Experiment gives Ti (600 K) a resistivity of 106 μΩ cm.
Experiment gives Ni (1400 K) a resistivity of 52.37 μΩ cm.